{"formula": "ZnSe (film, 1.7e+16 carriers per cm³, undoped n-type, MBE-grown at 280 C on (100) GaAs, 298 K)", "source": "experimental", "electron mobility [cm²/(V s)]": 550}
{"formula": "Ga2O3 (C2/m, film, 2.4e+14 carriers per cm³, β, unintentionally doped, MOCVD with N2O oxidant, Hall, 300 K)", "source": "experimental", "electron mobility [cm²/(V s)]": 153}